Experimental results

[measured] NdBr3 (PuBr3 type): unit cell = a = 4.11 Å, b = 12.65 Å, c = 9.16 Å
[measured] Ag8GeS6 (α, orthorhombic): unit cell = b = 7.476 Å
[measured] Tb (P63/mmc, α, hcp): unit cell = a = 3.601 Å, c = 5.694 Å
[measured] Al3Si3N5O3 (β): unit cell = a = 7.677 Å